Q: What standard entropy has been measured for Al2SiO5 (Pnma, sillimanite, 298 K)?
A: 23 cal/(mol K).

Q: What standard entropy has been measured for NbC0.825 (excluding vacancy-carbon mixing entropy, 298.15 K)?
A: 7.9 cal/(mol K).

Task: give the experimental result for Zn2SiO4 (298.15 K).
Answer: standard entropy 31 cal/(mol K)

Task: give the experimental result for C (298.15 K).
Answer: standard entropy 1.4 cal/(mol K)

Task: give the experimental result for MgBr2.
Answer: standard entropy 28 cal/(mol K)

Task: give the experimental result for Mn3O4 (hausmannite, 298 K).
Answer: standard entropy 37 cal/(mol K)

Task: give the experimental result for ErCl3(H2O)6 (298 K).
Answer: standard entropy 95 cal/(mol K)

Q: What standard entropy has been measured for Hg2I2 (298 K)?
A: 56 cal/(mol K).

Q: What standard entropy has been measured for BeS (298 K)?
A: 8 cal/(mol K).

Task: give the experimental result for ScF3 (298 K).
Answer: standard entropy 22 cal/(mol K)

Q: What standard entropy has been measured for Mn3Si (DO3, 298 K)?
A: 25 cal/(mol K).

Q: What standard entropy has been measured for AgBr (298.15 K)?
A: 26 cal/(mol K).

Task: give the experimental result for ZnSiO3 (298 K).
Answer: standard entropy 21 cal/(mol K)

Q: What standard entropy has been measured for CoSi (298 K)?
A: 10 cal/(mol K).

Task: give the experimental result for Na2HPO4 (298.15 K).
Answer: standard entropy 36 cal/(mol K)

Q: What standard entropy has been measured for SiC (298 K)?
A: 3.9 cal/(mol K).

Q: What standard entropy has been measured for BaSeO4?
A: 36 cal/(mol K).

Task: give the experimental result for Mn (Solid I, 298 K).
Answer: standard entropy 7.7 cal/(mol K)

Task: give the experimental result for FeTe2 (298 K).
Answer: standard entropy 24 cal/(mol K)

Task: give the experimental result for RbF (298 K).
Answer: standard entropy 18 cal/(mol K)

Q: What standard entropy has been measured for Ca2SiO4 (Pnma, olivine, 298 K)?
A: 29 cal/(mol K).

Q: What standard entropy has been measured for MnSe (extrapolated below 54 K, 298 K)?
A: 22 cal/(mol K).

Q: What standard entropy has been measured for CoF2 (298 K)?
A: 20 cal/(mol K).

Task: give the experimental result for Fe2O3 (298 K).
Answer: standard entropy 21 cal/(mol K)

Task: give the experimental result for CaB4O7 (298 K).
Answer: standard entropy 32 cal/(mol K)

Q: What standard entropy has been measured for CeO2 (Fm-3m, cerianite, 298.15 K)?
A: 15 cal/(mol K).

Task: give the experimental result for Ag1.64Te (298 K).
Answer: standard entropy 32 cal/(mol K)

Q: What standard entropy has been measured for Gd (P63/mmc, hcp)?
A: 16 cal/(mol K).

Q: What standard entropy has been measured for GdAl2 (298 K)?
A: 27 cal/(mol K).

Q: What standard entropy has been measured for CdTe (F-43m, zincblende, 300 K)?
A: 23 cal/(mol K).

Task: give the experimental result for SiO2 (amorphous, vitreous, 298 K).
Answer: standard entropy 11 cal/(mol K)

Task: give the experimental result for CaTiSiO5 (sphene, 298 K).
Answer: standard entropy 31 cal/(mol K)